Table 9. Band gap of some solids
Material	E_g (eV)
Li2SrSnS4	3.1
PbSnF4	3.5